## EuPdSb (Pnma, TiNiSi type)
Experimental results
magnetic order: antiferromagnetic

## Cr7S8 (NiAs-Cd(OH)2 type)
Experimental results
magnetic order: antiferromagnetic

## Pd3Fe (disordered fcc)
Experimental results
magnetic order: ferromagnetic

## CePd2Si2 (zero pressure)
Experimental results
magnetic order: antiferromagnetic

## NiS
Experimental results
magnetic order: antiferromagnetic

## YbRh2(Si0.95Ge0.05)2 (weak order, nominal Ge content)
Experimental results
magnetic order: antiferromagnetic

## MnTiO3 (rhombohedral, corundum-related)
Experimental results
magnetic order: antiferromagnetic

## La0.7Sr0.2K0.1MnO3 (R-3c, ceramic, rhombohedral perovskite)
Experimental results
magnetic order: ferromagnetic

## FeNbO4 (P2/c, monoclinic)
Experimental results
magnetic order: antiferromagnetic

## NaMnF4 (powder, non-collinear, canted, weak ferromagnetic component)
Experimental results
magnetic order: antiferromagnetic

## CrI3 (bilayer, interlayer coupling, zero electric field)
Experimental results
magnetic order: antiferromagnetic

## BiFeO3 (bulk form)
Experimental results
magnetic order: antiferromagnetic